Experimental results

[lab-measured] Pb2O(CO3): standard entropy = 204 J/(mol K)
[lab-measured] CoO (Fm-3m, rock-salt (B1), 298 K): standard entropy = 53 J/(mol K)
[lab-measured] Bi2O3 (298.15 K): standard entropy = 152 J/(mol K)
[lab-measured] SbBr3 (298 K): standard entropy = 207 J/(mol K)
[lab-measured] MoO2: standard entropy = 46 J/(mol K)
[lab-measured] NaAl3Si3O10(OH)2 (paragonite, 298.15 K): standard entropy = 278 J/(mol K)
[lab-measured] CsBO2 (298 K): standard entropy = 104 J/(mol K)
[lab-measured] PbO (yellow, 298.15 K): standard entropy = 69 J/(mol K)
[lab-measured] CrSi (cubic, 298 K): standard entropy = 44 J/(mol K)
[lab-measured] FeCr2O4 (spinel, normal spinel, includes magnetic entropy, 298 K): standard entropy = 152 J/(mol K)
[lab-measured] Al2SiO5 (kyanite, 298.15 K): standard entropy = 84 J/(mol K)
[lab-measured] CrF3 (298 K): standard entropy = 94 J/(mol K)
[lab-measured] Cr4C (Fm-3m, D8_4 (cubic chromium carbide, usually called Cr23C6), 298 K): standard entropy = 106 J/(mol K)
[lab-measured] V2O3 (karelianite, 298 K): standard entropy = 98 J/(mol K)
[lab-measured] B4C (298.15 K): standard entropy = 27 J/(mol K)
[lab-measured] Ir (fcc, 298 K): standard entropy = 36 J/(mol K)
[lab-measured] W (Im-3m, bcc, 298 K): standard entropy = 33 J/(mol K)
[lab-measured] Fe3O4 (from free-energy function at 298.15 K, 298.15 K): standard entropy = 146 J/(mol K)
[lab-measured] MnO2 (P42/mnm, pyrolusite, 298 K): standard entropy = 53 J/(mol K)
[lab-measured] Mn2SiO4 (Pnma, olivine, 298 K): standard entropy = 156 J/(mol K)
[lab-measured] ZnS (P63mc, wurtzite, 298.15 K): standard entropy = 59 J/(mol K)
[lab-measured] CdSe (α, 298.15 K): standard entropy = 90 J/(mol K)
[lab-measured] PbBr2 (Pnma, C23, 298 K): standard entropy = 161 J/(mol K)
[lab-measured] CuSO4(H2O)5 (298.15 K): standard entropy = 305 J/(mol K)